Laboratory data

By experiment, one obtains for Mg0.75Fe0.36Al1.90O4 (Fd-3m, pleonaste (spinel), adiabatic modulus) a pressure derivative of the bulk modulus of 4.92. Measurements on Mg yield a pressure derivative of the bulk modulus of 4. Measurements on CaSiO3 (Pm-3m, cubic perovskite, isothermal, 300 K) yield a pressure derivative of the bulk modulus of 3.9. Measurements on MgO(Al2O3)2.61 (Fd-3m, spinel, adiabatic modulus, isothermal pressure derivative, 298 K) yield a pressure derivative of the bulk modulus of 4.23. By experiment, one obtains for SiO2 (quartz, bulk modulus fixed at 37.1 GPa, 298 K) a pressure derivative of the bulk modulus of 6.2. Measurements on K (295 K) yield a pressure derivative of the bulk modulus of 4. By experiment, one obtains for HgSe a pressure derivative of the bulk modulus of 3. By experiment, one obtains for In a pressure derivative of the bulk modulus of 5.6. By experiment, one obtains for UAsSe a pressure derivative of the bulk modulus of 3.8. Measurements on BaF2 (isothermal pressure derivative of adiabatic modulus, 298 K) yield a pressure derivative of the bulk modulus of 5.05. By experiment, one obtains for FeTiO3 (R-3, ilmenite, refined, uncertainty 4) a pressure derivative of the bulk modulus of 8. By experiment, one obtains for BN (h-BN) a pressure derivative of the bulk modulus of 5.6. By experiment, one obtains for Ca a pressure derivative of the bulk modulus of 3.7. By experiment, one obtains for Mg2SiO4 (Pnma, α (olivine, forsterite), adiabatic, from data below 0.2 GPa) a pressure derivative of the bulk modulus of 4.8. By experiment, one obtains for Mg3Al2Si3O12 (powder, pyrope, isothermal) a pressure derivative of the bulk modulus of 3.3. By experiment, one obtains for NaBr a pressure derivative of the bulk modulus of 4.2.